Measurements on Ga0.38In0.62As (film, InAs-like mode, 300 K) yield a zone-centre LO phonon of 29 meV.